Reported measurements

## KNO2 (298 K)
Measured results
density: 1915 kg/m³

## Na3AlF6 (cryolite, 298 K)
Measured results
density: 2900 kg/m³

## Nb (600 K)
Measured results
density: 8510 kg/m³

## Ar (solid, at the triple point, 83.8 K)
Measured results
density: 1623 kg/m³

## Sn (Fd-3m, α (grey), 293 K)
Measured results
density: 5750 kg/m³

## Cs (200 K)
Measured results
density: 1907 kg/m³

## O3 (solid, solid ozone at saturation, 77.4 K)
Measured results
density: 1728 kg/m³

## K3Na(SO4)2 (P-3m1, aphthitalite)
Measured results
density: 2703 kg/m³